[lab-measured] Ta2O5 (amorphous, film, 500 nm thick deposited film): Young's modulus = 140 GPa